Measured properties

Experiments find that Cu (specimen 1, 326 K) has a thermal conductivity of 401.4 W/(m K).

Experiment gives Al2O3 (ceramic, 99.5% Al2O3 substrate, 373 K) a thermal conductivity of 25.5 W/(m K).

Experiments find that UO2.02 (3.7% porosity, 670 K) has a thermal conductivity of 4.18 W/(m K).

Experiment gives Ba8Al15Si31 (type I clathrate, total, 298 K) a thermal conductivity of 2.2 W/(m K).

Experiment gives Ni (99.95% Ni + Co, 298 K) a thermal conductivity of 92 W/(m K).

Experiment gives Se (amorphous, 173.2 K) a thermal conductivity of 0.23 W/(m K).

Experiment gives SiC (ceramic, alpha, sintered, >98 wt% SiC, bulk density 3.14-3.18 g/cm3, 298 K) a thermal conductivity of 87 W/(m K).

Experiments find that Mg (99.97 wt% Mg, cast) has a thermal conductivity of 156 W/(m K).

Experiment gives CaCO3 (R-3c, calcite, along c, 623 K) a thermal conductivity of 2.201 W/(m K).

Experiments find that Lu2.4Yb0.6Al5O12 (Ia-3d, garnet, 20% Yb-doped LuAG) has a thermal conductivity of 6.6 W/(m K).

Experiment gives Mo (20 K) a thermal conductivity of 286.9 W/(m K).

Experiment gives Sb (rhombohedral) a thermal conductivity of 21 W/(m K).